Measured properties

## Mg2C3
Measured results
density: 2.2 g/cm³

## Ag16As2S11 (pearceite)
Measured results
density: 6.1 g/cm³

## ZrSiO4 (I41/amd, zircon, specific gravity of mineral)
Measured results
density: 4.7 g/cm³

## Al2O3 (R-3c, corundum, synthetic)
Measured results
density: 4 g/cm³

## Na3AgSnS4 (monoclinic, calculated from X-ray cell)
Measured results
density: 3.5 g/cm³

## SnO (P4/nmm, romarchite, X-ray density)
Measured results
density: 6.4 g/cm³

## Pt0.7472Ir0.2528 (composition converted from weight percent)
Measured results
density: 22 g/cm³

## Nd3I(SiS4)2 (calculated from the X-ray cell)
Measured results
density: 4.4 g/cm³

## (NH4)2Mn(BeF4)2(H2O)6 (303 K)
Measured results
density: 1.8 g/cm³

## MgSiO3 (enstatite (monoclinic))
Measured results
density: 3.2 g/cm³

## Rb2Pr(NO3)5(H2O)4 (monoclinic)
Measured results
density: 2.5 g/cm³

## Ac (given as specific gravity)
Measured results
density: 10 g/cm³

## K4MnCl6 (chloromanganokalite, natural mineral, specific gravity)
Measured results
density: 2.3 g/cm³

## Sn (Fd-3m, gray tin, diamond structure)
Measured results
density: 5.7 g/cm³

## LiAl5Si3O10(OH)8 (cookeite)
Measured results
density: 2.7 g/cm³

## B (Pnnm, γ (orthorhombic))
Measured results
density: 2.5 g/cm³